## Si (infrared)
Lab-measured results
refractive index: 3.42

## PbTeO3 (at 589 nm, plumbotellurite, greatest principal value)
Lab-measured results
refractive index: 2.35

## K2Ni(CN)4(H2O)3 (at 589 nm, greatest principal value)
Lab-measured results
refractive index: 1.5955

## Ag3AsS3 (at 4620 nm, proustite, in the basal plane, 293 K)
Lab-measured results
refractive index: 2.7318

## Na2LiFeSi6O15 (Cmce, at 589 nm, emeleusite, middle principal value)
Lab-measured results
refractive index: 1.597

## InP (at 5000 nm)
Lab-measured results
refractive index: 3.04

## Be3Al2Si6O18 (at 589 nm, beryl, synthetic emerald, approximate value)
Lab-measured results
refractive index: 1.56

## KAlSiO4 (at 589 nm, kaliophylite, least principal value)
Lab-measured results
refractive index: 1.532

## ZnGeP2 (at 1600 nm, along c)
Lab-measured results
refractive index: 3.2077

## AlPO4 (at 589 nm, quartz type, along c)
Lab-measured results
refractive index: 1.53

## Mg(ClO4)2(H2O)6 (at 589 nm, middle principal value)
Lab-measured results
refractive index: 1.482

## Te (amorphous, long-wavelength limit)
Lab-measured results
refractive index: 3.3

## SiO2 (amorphous, film, thermal oxide grown at 1000 C on Si(111))
Lab-measured results
refractive index: 1.467

## SiO (at 633 nm)
Lab-measured results
refractive index: 1.96

## ZnAl2O4 (Fd-3m, at 589 nm, gahnite)
Lab-measured results
refractive index: 1.82

## Mn0.76Al1.23Fe0.02SiO5 (at 589 nm, kanonaite, middle principal value)
Lab-measured results
refractive index: 1.73

## CoCl2(H2O)2 (C2/m, at 589 nm, least principal value)
Lab-measured results
refractive index: 1.626

## PbAl3(AsO4)2(OH)5(H2O) (at 589 nm, philipsbornite)
Lab-measured results
refractive index: 1.79

## NaH2PO4(H2O)2 (at 589 nm, middle principal value, 298 K)
Lab-measured results
refractive index: 1.4629

## Na2SO3 (at 589 nm, hexagonal, in the basal plane)
Lab-measured results
refractive index: 1.565

## KAl2(PO4)2(OH)(H2O)0.5 (at 589 nm, middle principal value)
Lab-measured results
refractive index: 1.571

## LiIO3 (at 750 nm, hexagonal, in the basal plane)
Lab-measured results
refractive index: 1.8713

## PbCrO4 (at 589 nm, crocoite, greatest principal value)
Lab-measured results
refractive index: 2.66

## NaCl (Fm-3m, at 9429 nm, rock salt, relative to air, 291 K)
Lab-measured results
refractive index: 1.4983

## NaBeSi3O7(OH) (at 656 nm, eudidymite, least principal value)
Lab-measured results
refractive index: 1.5444

## CaCO3 (R-3c, at 589 nm, calcite, along c)
Lab-measured results
refractive index: 1.485

## Al2O3 (film, at 633 nm, γ, rf sputtered without substrate bias, annealed, polycrystalline)
Lab-measured results
refractive index: 1.7

## KNO3 (at 687 nm, orthorhombic, greatest principal value)
Lab-measured results
refractive index: 1.4994

## KNbO3 (at 532.1 nm, orthorhombic, along a, 298 K)
Lab-measured results
refractive index: 2.3224

## Al (film, at 900 nm, 298 K)
Lab-measured results
refractive index: 1.96

## Mo (at 175 nm, bulk sample)
Lab-measured results
refractive index: 1.67

## CaBe(PO4)F (P21/c, at 589 nm, herderite, greatest principal value)
Lab-measured results
refractive index: 1.589